Values from experiment

| formula | superconducting temperature [K], measured |
|---|---|
| Bi (amorphous, film, approximate value, film deposited below 10 K) | 6 |
| YBa2Cu3O7 (ceramic, onset, mean of 7 samples, 138Ba-enriched) | 94.51 |
| Rb3C60 (Fm-3m, fcc, cryolite structure) | 29 |
| KC8 (stage 1, nearly zero DC field) | 0.134 |
| Tl0.58Rb0.42Fe1.72Se2 | 32 |
| ReN (Fm-3m, NaCl type) | 5 |
| MgB2 (P6/mmm, polycrystal, resistive onset, zero field) | 39 |
| LaRu4Sb12 (Im-3, filled skutterudite, high-pressure synthesis) | 2.8 |